Values from experiment

| compound | density [g/cm³], measured |
|---|---|
| CaMn6SiO12 (I41/acd, neltnerite) | 4.7 |
| TiO (Fm-3m, NaCl type, stoichiometric, about 16% vacant lattice sites) | 4.9 |
| GaP (F-43m, zincblende) | 4.1 |
| LiCe3SiS7 (hexagonal, calculated from lattice parameters) | 4.3 |
| CeBr3 (P63/m) | 5.2 |
| BaSO4 (given as specific gravity) | 4.5 |
| Be (hexagonal) | 1.9 |
| AsS (realgar, specific gravity of natural mineral) | 3.6 |
| Sb2O3 (valentinite, 298 K) | 5.8 |
| Cu(ClO4)2(H2O)6 (triclinic, 298 K) | 2.2 |
| InOOH (Pmn21, X-ray density) | 6.2 |
| PuBr3 | 6.7 |
| TlSbS2 (weissbergite) | 5.8 |
| Mg (near STP) | 1.7 |
| Zn2GeO4 (R-3) | 4.8 |
| TiN (whisker) | 5.4 |
| Mg2Si2O6 (Pbca, enstatite) | 3.2 |
| MgBO2(OH) (szaibelyite, printed as relative density) | 2.7 |
| CoGe1.5Se1.5 (cubic) | 6.7 |
| CaSO4(H2O)2 (gypsum, approximate, 298 K) | 2.3 |
| PuH2 (298 K) | 10 |
| CaCO3 (powder, ground filler powder) | 2.7 |
| SrTiO3 (293 K) | 5.1 |
| AlC4B40 (R-3m, approximate composition) | 2.5 |